| composition | standard entropy [J/(mol K)], experimental |
|---|---|
| PbSe (cubic) | 103 |
| NH4H2AsO4 (298 K) | 172 |
| HgSe (F-43m, sphalerite, 298 K) | 99.035 |
| NaAl3Si3O10(OH)2 (paragonite, Al/Si ordered, 298.15 K) | 277.1 |
| Ca(OH)2 (298 K) | 83 |
| FeOOH (orthorhombic, 298 K) | 60.4 |
| PbSiO3 (alamosite, 298.15 K) | 109.9 |
| HfN (298 K) | 45 |